formula, source, superconducting temperature [K]
"Ag0.2Sn0.2Bi0.2In0.4Te (Fm-3m, NaCl-type)", experimental, 2.4
Pb, experimental, 7.3
"MgB2 (polycrystal, onset, sample B)", experimental, 39
"LuOs3B2 (P6/mmm, CeCo3B2 type)", experimental, 4.7